Table 2. Forbidden gap of some solids
Material	$E_g$ (eV)
PbCrO4	2.3
Cs2Hg3S4	2.81